Values from experiment

- Cu (ETP copper C11000): thermal conductivity (experimental) 391 W/(m K)